Experimental results

- ScC (load 20 g): microindentation hardness (measured) 2720 kgf/mm²
- HfC (face-centred cubic): microindentation hardness (measured) 2700 kgf/mm²